Task: give the experimental result for Sr2AlCO3F5 (stenonite).
Answer: unit cell a = 5.447 Å, b = 8.688 Å, c = 13.14 Å

Q: What unit cell has been measured for I2?
A: a = 7.3 Å, b = 4.8 Å, c = 9.8 Å.

Task: give the experimental result for ErSi.
Answer: unit cell a = 4.19 Å, c = 3.79 Å

Task: give the experimental result for Pt2(NH3)4(OH)2(NO3)2.
Answer: unit cell a = 6.763 Å, b = 7.89 Å, c = 7.256 Å

Task: give the experimental result for Li (Im-3m, bcc, isotope 6Li, 298 K).
Answer: unit cell a = 3.511 Å

Q: What unit cell has been measured for CuMn2O4 (spinel)?
A: a = 8.31 Å.

Q: What unit cell has been measured for ThNi5 (P6/mmm, Zn5Ca type)?
A: a = 4.92 Å, c = 3.99 Å.

Q: What unit cell has been measured for WO2 (monoclinic VO2 type)?
A: a = 5.565 Å, b = 4.892 Å, c = 5.65 Å.